Table 8. Gap of some solids
Material	$E_g$ (eV)
Tl6SI4	2.04
copper(I) iodide	3.0